compound, source, bond length [Å]
Au (for Au-Au), measured, 2.89
"Ba2CuO2Cl (R-3m, for Ba-Cl)", measured, 3.32
"PbI2 (CdX2 type, for Pb-I)", measured, 3.227
"NiSe (P63/mmc, powder, NiAs type (β), for Ni-Se)", measured, 2.5
"(NH4)2Cu(SO4)2(H2O)6 (P21/c, Tutton salt, shortest of three metal-water distances (M-O9), for Cu-O)", measured, 1.97
"BaS4(H2O) (S4 ion I, central bond S(2)-S(3), for S-S)", measured, 2.07
"Cr(NH3)3(O2)2 (Pnma, orthorhombic, shortest of three, Cr in 8-fold position, for Cr-N)", measured, 2.08
"CsReO4 (I41/amd, for Re-O, 468 K)", measured, 1.683
ReCl3 (for Re-Re), measured, 2.489
"Xe (FCC, for Xe-Xe)", measured, 4.34
"GdBrH2 (R-3m, for Gd-Br)", measured, 2.876
"V2O3 (corundum, for V-O)", measured, 2.05
AlP (for Al-P), measured, 2.367
"Al2SiO5 (P-1, kyanite, mean, octahedral Al1 site, for Al-O)", measured, 1.902
"Y0.8Pr0.2Ba2Cu3O7 (orthorhombic, Cu(1)-O(4) bond, for Cu-O)", measured, 1.9489
"Y2O3 (Ia-3, cubic C-type (bixbyite), C2 site, middle of three pairs, for Y-O)", measured, 2.268
"TlI (yellow orthorhombic, closest Tl-Tl distance, not the Tl-I bond, for Tl-Tl, 298 K)", measured, 3.83
"Si3N4 (amorphous, film, deposited at 900 C, for Si-N)", measured, 1.74
"DyCo2Si2 (I4/mmm, ThCr2Si2 type, for Co-Si)", measured, 2.277
"Gd7I12C (R-3, for Gd-C)", measured, 2.673
"SiC (same value given for zincblende and wurtzite forms, for Si-C)", measured, 1.89
"CdS (P63mc, wurtzite, three basal bonds, for Cd-S)", measured, 2.526
"SO3 (chain polymorph, unshared (terminal) oxygen, for S-O)", measured, 1.41
"Cu2Se (antifluorite, for Cu-Se)", measured, 2.529
"BaFe12O19 (P63/mmc, magnetoplumbite, trigonal bipyramidal split-site Fe(2)-O(1), shorter distance, for Fe-O)", measured, 2.17
"KAl3Si3O10(OH)2 (powder, muscovite, mean of inner K-O distances, for K-O, 923 K)", measured, 2.82
"Nb3TeCl7 (P-3m1, within Nb3 cluster, for Nb-Nb)", measured, 2.898
"Al2SiO5 (Pnnm, andalusite, mean, tetrahedral Si site, for Si-O)", measured, 1.631
ZnCl2 (for Zn-Cl), measured, 2.3
"Fe (Fm-3m, ccp, for Fe-Fe, 1189 K)", measured, 2.57
"AlF3 (Cmcm, orthorhombic, mean, same for both Al sites, for Al-F)", measured, 1.799
"(NH4)2SnCl6 (cubic, for Sn-Cl)", measured, 2.41